Experimental results

Task: give the experimental result for Cs (bcc, 263 K).
Answer: unit cell a = 6.14 Å

Task: give the experimental result for GaN (P63mc, film, 5e+17 carriers per cm³, wurtzite, Mg-doped p-type, strained layer on sapphire, along c, 298 K).
Answer: unit cell c = 5.193 Å

Q: What unit cell has been measured for Er3Os4Ge13 (Pm-3n, Pr3Rh4Sn13 type)?
A: a = 8.969 Å.

Task: give the experimental result for ZnO (film, 1000 nm sputtered film deposited at 400 C).
Answer: unit cell a = 3.247 Å, c = 5.222 Å

Q: What unit cell has been measured for Ca8Y2Si2P4O24(OH)2 (P63/m, apatite)?
A: a = 9.41 Å, c = 6.87 Å.

Task: give the experimental result for Nb2N (P63/mmc, β, W2C type).
Answer: unit cell a = 3.056 Å, c = 4.996 Å

Q: What unit cell has been measured for CuInSe2 (I-42d, chalcopyrite)?
A: a = 5.8 Å, c = 11.5 Å.

Task: give the experimental result for Nb0.4Tc0.6 (Im-3m, bcc).
Answer: unit cell a = 3.159 Å

Q: What unit cell has been measured for PbNbS3 (orthorhombic)?
A: a = 23.162 Å.

Task: give the experimental result for Fe13Ge3 (Pm-3m).
Answer: unit cell a = 5.763 Å

Task: give the experimental result for Sr1.85Ce0.15FeMoO6 (I4/m, polycrystal, tetragonal double perovskite).
Answer: unit cell a = 5.57 Å, c = 7.907 Å

Q: What unit cell has been measured for Pr4O4Se3 (powder, orthorhombic)?
A: a = 8.49 Å, b = 12.97 Å, c = 4.02 Å.